Laboratory data

Experiment gives La2LiGe6 (La2AlGe6 type, mS36) a monoclinic angle β of 100.11 °.
Experiment gives Tl4SiSe4 a monoclinic angle β of 99.93 °.
Experiment gives Li3ZrS3 a monoclinic angle β of 100 °.
Experiments find that Al(BH4)3(NH3BH3) (β) has a monoclinic angle β of 107.69 °.